- Zn (P63/mmc, hcp, 298.15 K): standard entropy (measured) 41.63 J/(mol K)
- Na2Ti3O7 (monoclinic, 298 K): standard entropy (measured) 233.9 J/(mol K)
- K2B4O7: standard entropy (measured) 208 J/(mol K)
- KReO4: standard entropy (measured) 168 J/(mol K)
- SeO2 (298.15 K): standard entropy (measured) 67.49 J/(mol K)
- Na2CO3 (298 K): standard entropy (measured) 139 J/(mol K)
- KBr (298 K): standard entropy (measured) 95.9 J/(mol K)
- Rh (Fm-3m, fcc, 298 K): standard entropy (measured) 31.6 J/(mol K)
- CdSO4(H2O) (298.15 K): standard entropy (measured) 154.05 J/(mol K)
- K (bcc, 298 K): standard entropy (measured) 64.7 J/(mol K)
- CaSiO3 (wollastonite, 298.15 K): standard entropy (measured) 81.81 J/(mol K)
- Ca2Mg5Si8O22(OH)2 (tremolite, 298.15 K): standard entropy (measured) 550 J/(mol K)
- AlPO4(H2O)2 (variscite, 298 K): standard entropy (measured) 134.5 J/(mol K)
- Al2SiO5 (kyanite, 298.15 K): standard entropy (measured) 83.76 J/(mol K)
- U3Si (tetragonal, 298 K): standard entropy (measured) 173.8 J/(mol K)
- AgBi3S5 (298 K): standard entropy (measured) 367.5 J/(mol K)
- Mg3Si2O5(OH)4 (clinochrysotile, 298 K): standard entropy (measured) 221.2 J/(mol K)
- Tl (hcp, 298 K): standard entropy (measured) 64.6 J/(mol K)
- NaBr (298 K): standard entropy (measured) 83.7 J/(mol K)
- Tl (298 K): standard entropy (measured) 64.27 J/(mol K)
- U3Si2 (tetragonal): standard entropy (measured) 197 J/(mol K)
- LiH (298 K): standard entropy (measured) 20.037 J/(mol K)
- Ba (298 K): standard entropy (measured) 62.48 J/(mol K)
- CaSiO3 (298 K): standard entropy (measured) 81.92 J/(mol K)
- Hg2Cl2 (298 K): standard entropy (measured) 191.6 J/(mol K)
- Ba2SiO4 (298 K): standard entropy (measured) 183 J/(mol K)
- Fe2O3 (298 K): standard entropy (measured) 90 J/(mol K)
- CaSO4 (298 K): standard entropy (measured) 106.7 J/(mol K)
- GeSe (298.15 K): standard entropy (measured) 79.64 J/(mol K)
- AsI3 (298 K): standard entropy (measured) 213.05 J/(mol K)
- PbI2 (298.15 K): standard entropy (measured) 174.84 J/(mol K)
- Zn2SiO4 (trigonal): standard entropy (measured) 131 J/(mol K)